[experimental] NaMgF3 (perovskite, 298 K): elastic constant C12 = 50 GPa
[experimental] LiF (Fm-3m, NaCl structure, adiabatic, 298 K): elastic constant C12 = 47.6 GPa
[experimental] SiC (P63mc, 6H, 300 K): elastic constant C12 = 111 GPa
[experimental] RbCl (Fm-3m, rock salt): elastic constant C12 = 6.2 GPa
[experimental] BaF2 (300 K): elastic constant C12 = 40 GPa
[experimental] Pd (280 K): elastic constant C12 = 175.2 GPa
[experimental] Mg0.94Fe0.06SiO3 (orthorhombic pyroxene, 298 K): elastic constant C12 = 73.6 GPa
[experimental] KF (200 K): elastic constant C12 = 15.75 GPa
[experimental] MgAl2O4 (Fd-3m, spinel, natural crystal, adiabatic, before heat treatment, 999 K): elastic constant C12 = 153.9 GPa
[experimental] Mg (hexagonal, 298 K): elastic constant C12 = 26.12 GPa
[experimental] CsI (298 K): elastic constant C12 = 6.36 GPa
[experimental] Al (Fm-3m, fcc, extrapolated to 0 K, 0 K): elastic constant C12 = 61.9 GPa